{"formula": "CuCr2Te4 (Fd-3m, normal spinel)", "source": "experimental", "saturation moment per atom [μB]": 0.704}